Experimental results

- BaNd0.8Sm1.2Ti5O14 (ceramic, at microwave frequency, sintered at 1300 C): static permittivity (measured) 68.8
- Li2SO4(H2O) (tensor component 22, along b, 298 K): static permittivity (measured) 10.3